Reported measurements

NaAl(SiO3)2 (C2/c, jadeite, 298 K) was studied experimentally, and its density equals 3.3 g/cm³.